Laboratory data

By experiment, one obtains for Na4Ni(P3O9)2(H2O)6 a unit cell of a = 9.19 Å, b = 8.02 Å, c = 6.84 Å. By experiment, one obtains for MgAlPO5 (α, monoclinic) a unit cell of a = 7.11 Å, b = 10.36 Å, c = 5.46 Å. By experiment, one obtains for Dy0.6Ca0.4Ba1.6Sr0.4Cu3O6.05 (polycrystal, tetragonal RE-123 structure) a unit cell of a = 3.86 Å, c = 11.71 Å. Measurements on TiCu3 (β, D0_a) yield a unit cell of a = 5.15 Å, b = 4.34 Å, c = 4.52 Å. By experiment, one obtains for Ni9Sb2S8 (P4/mmm, tučekite) a unit cell of a = 7.17 Å, c = 5.4 Å. By experiment, one obtains for Sm0.5Ca0.5Mn0.975Cr0.025O3 (polycrystal, orthorhombic perovskite, Pnma, 298 K) a unit cell of a = 5.44 Å, b = 7.58 Å, c = 5.38 Å. By experiment, one obtains for NaF (Fm-3m, rock salt) a unit cell of a = 4.62 Å. By experiment, one obtains for Sm2(SO4)3(H2O)8 a unit cell of b = 6.72 Å.